compound	formation enthalpy (experimental) [kJ/mol]
Zn5(OH)6(CO3)2 (hydrozincite, 298 K)	-3465.4
BeSO4 (298 K)	-1198
UOCl3 (298 K)	-1163
CsNO3 (298 K)	-506